(Gd0.125Co0.875)0.847Mo0.153 (amorphous) by measurement -> magnetic order ferrimagnetic
HoRu2Ge2 by measurement -> magnetic order antiferromagnetic
LaCrO3 (perovskite, type G order) by measurement -> magnetic order antiferromagnetic
Co2TiAl (Fm-3m, polycrystal, L21 Heusler) by measurement -> magnetic order ferromagnetic
La0.6Sr0.4MnO3 (film, epitaxial on SrTiO3) by measurement -> magnetic order ferromagnetic
HoGa (Cmcm, powder, CrB type) by measurement -> magnetic order ferromagnetic
GdScO3 (orthorhombic) by measurement -> magnetic order antiferromagnetic
Fe3Mn (cubic) by measurement -> magnetic order antiferromagnetic
BiFeO3 (canted, also ferroelectric) by measurement -> magnetic order antiferromagnetic
MnO (Fm-3m, rock-salt, 80 K) by measurement -> magnetic order antiferromagnetic
Sr2NiTeO6 (C2/m, monoclinic double perovskite) by measurement -> magnetic order antiferromagnetic
NiCl2(NH3)6 by measurement -> magnetic order antiferromagnetic
Co2ZrAl (weak itinerant) by measurement -> magnetic order ferromagnetic
Fe3GeTe2 (film, two-dimensional layer) by measurement -> magnetic order ferromagnetic
Pr0.5Sr0.5MnO3 (A-type) by measurement -> magnetic order antiferromagnetic
Mn0.9Li0.1Se (strong parasitic ferromagnetism; ferromagnetic at higher temperatures, between T1 and TC) by measurement -> magnetic order antiferromagnetic